[experimental] ErNi0.5Co1.5 (extrapolated to 0 K, for Er, 0 K): hyperfine field = 7940 kOe
[experimental] Fe5C2 (chi carbide, monoclinic Mn5C2 type, site III, for Fe, 298 K): hyperfine field = 110 kOe
[experimental] Fe0.951Ni0.049 (kamacite, phase in Bilibino meteorite, for Fe, 295 K): hyperfine field = 336 kOe
[experimental] ErRh4B4 (ferromagnetic state, well below Curie temperature, for Er): hyperfine field = 7670 kOe
[experimental] Fe (Im-3m, α, approximate value, for Fe, 4.2 K): hyperfine field = 340 kOe
[experimental] Y3Fe5O12 (tetrahedral Fe3+, for Fe, 78 K): hyperfine field = 468 kOe
[experimental] NiFe2O4 (polycrystal, spinel, octahedral B site, average field, for Ni): hyperfine field = 94 kOe
[experimental] CoCO3 (dilute Fe2+ impurity, 57Fe doped, for Fe, 4.9 K): hyperfine field = 72 kOe
[experimental] CsFeS2 (for Fe, 13 K): hyperfine field = 136 kOe
[experimental] Pd2MnSb (dilute Te impurity at Sb site, for Te, 4.2 K): hyperfine field = 848 kOe
[experimental] Rh2MnSn (Fm-3m, L2_1 Heusler, dilute Ru impurity at Rh site, for Ru, 293 K): hyperfine field = 137 kOe
[experimental] Fe (Fe site, value at 0 K, for Fe, 0 K): hyperfine field = 339 kOe